The band gap is 2.22 eV for BaGa2GeSe6 and 2.38 eV for Ba2SnS5.